Experimental results

## Sb2O4 (β (monoclinic))
Measured results
unit cell: a = 12.06 Å, b = 4.83 Å, c = 5.38 Å

## VS4 (patronite)
Measured results
unit cell: a = 6.78 Å, b = 10.42 Å, c = 12.11 Å

## Fe1.1Te (P4/nmm, tetragonal, LiOH type)
Measured results
unit cell: a = 3.82 Å, c = 6.28 Å

## CrFe (tP30)
Measured results
unit cell: a = 8.8 Å

## Na8Hg3 (Fm-3m, γ, Li3Bi type)
Measured results
unit cell: a = 7.67 Å

## Ag2.7Sr6Sn4.3S16 (cubic)
Measured results
unit cell: a = 14.36 Å

## MnBi (NiAs type)
Measured results
unit cell: a = 4.31 Å

## BaAlF5 (α)
Measured results
unit cell: a = 13.71 Å, b = 5.6 Å, c = 4.93 Å

## AmSe (Fm-3m, NaCl type)
Measured results
unit cell: a = 5.82 Å

## Se (hexagonal)
Measured results
unit cell: a = 4.37 Å, c = 4.95 Å

## DyAl3 (P63/mmc, Ni3Ti type)
Measured results
unit cell: a = 6.1 Å, c = 9.53 Å

## Fe2O3 (γ, 293 K)
Measured results
unit cell: a = 8.34 Å